Laboratory data

As measured, YbCo1.4Sn4.6 (cubic, approximate composition) is found to have a unit cell of a = 9.563 Å.